Laboratory data

[measured] MgAl2O4 (ceramic): linear thermal expansion coefficient = 5.6 10⁻⁶/K
[measured] In (face-centered tetragonal, 293 K): linear thermal expansion coefficient = 32 10⁻⁶/K
[measured] Al2O3 (in the basal plane, 323 K): linear thermal expansion coefficient = 5 10⁻⁶/K
[measured] Mn3Zn0.41Ag0.41N (polycrystal, antiperovskite, mean below 220 K, antiferromagnetic phase): linear thermal expansion coefficient = 2.3 10⁻⁶/K
[measured] PbSe (Fm-3m, NaCl type, nominal 20-1000 C mean, from bond distances, 293 to 1273 K): linear thermal expansion coefficient = 21 10⁻⁶/K
[measured] Mg (along c): linear thermal expansion coefficient = 25 10⁻⁶/K
[measured] WC (298 K): linear thermal expansion coefficient = 6 10⁻⁶/K
[measured] Al6Si2O13 (ceramic, mullite, bulk density 2.82 g/cm3, 298 to 473 K): linear thermal expansion coefficient = 3.7 10⁻⁶/K
[measured] MnAl2O4 (298 to 773 K): linear thermal expansion coefficient = 6.5 10⁻⁶/K
[measured] Ti (in the basal plane, 298 to 1273 K): linear thermal expansion coefficient = 11 10⁻⁶/K
[measured] HfC (fcc): linear thermal expansion coefficient = 6.6 10⁻⁶/K
[measured] ZrB2 (approximate): linear thermal expansion coefficient = 7.5 10⁻⁶/K
[measured] Gd (298 to 1223 K): linear thermal expansion coefficient = 8.6 10⁻⁶/K
[measured] SiO2 (amorphous, fused silica, approximate value, near ambient temperature, 298 K): linear thermal expansion coefficient = 0.5 10⁻⁶/K
[measured] Pu (δ, 600 K): linear thermal expansion coefficient = -10 10⁻⁶/K
[measured] CsI (Tl-doped scintillator): linear thermal expansion coefficient = 50 10⁻⁶/K
[measured] In (face-centered tetragonal): linear thermal expansion coefficient = 32 10⁻⁶/K
[measured] SiC (ceramic, engineering ceramic): linear thermal expansion coefficient = 4 10⁻⁶/K
[measured] Cu (polycrystal, fire-refined tough pitch copper, 99.88% Cu, 293 to 473 K): linear thermal expansion coefficient = 17 10⁻⁶/K
[measured] TiC (1473 K): linear thermal expansion coefficient = 9.3 10⁻⁶/K
[measured] MgSiO3: linear thermal expansion coefficient = 12 10⁻⁶/K
[measured] Al2O3 (ceramic, nominal 99.5% Al2O3, specific gravity 3.89, 298 to 1273 K): linear thermal expansion coefficient = 8.3 10⁻⁶/K
[measured] Cu0.973Sn0.027 (293 K): linear thermal expansion coefficient = 18 10⁻⁶/K
[measured] SiO2 (amorphous, wet fused silica (Type III), 243 to 343 K): linear thermal expansion coefficient = 0.54 10⁻⁶/K